## Al (Fm-3m, fcc)
Measured results
thermal conductivity: 235 W/(m K)

## Ba8Ga16.9Sn19.8Ge9.3 (I-43m, clathrate-VIII, 298 K)
Measured results
thermal conductivity: 1.2 W/(m K)

## MgAl2O4 (ceramic, dense, fine-grained, typical value, 1273 K)
Measured results
thermal conductivity: 6 W/(m K)

## ZrSiO4 (I41/amd, ceramic, zircon, 773 K)
Measured results
thermal conductivity: 4.3 W/(m K)

## PbTe (n-type, doped with 0.1 mol% PbI2, 473 K)
Measured results
thermal conductivity: 3.2 W/(m K)

## Pb (smoothed fit to data, 200 K)
Measured results
thermal conductivity: 36.66 W/(m K)

## CaO (0% porosity, 673 K)
Measured results
thermal conductivity: 9.2 W/(m K)

## CaSO4(H2O)2 (gypsum, monoclinic, tensor component k33, 298 K)
Measured results
thermal conductivity: 3.7 W/(m K)

## ThO2 (ceramic, 373 K)
Measured results
thermal conductivity: 10.3 W/(m K)

## Nd3S4 (approximate, 300 K)
Measured results
thermal conductivity: 2.26 W/(m K)

## Si0.84H0.16 (amorphous, film, hydrogenated, sputtered, 0.2-1.5 um thick, 300 K)
Measured results
thermal conductivity: 1.3 W/(m K)

## BeO (ceramic, 99.5% pure ceramic)
Measured results
thermal conductivity: 240 W/(m K)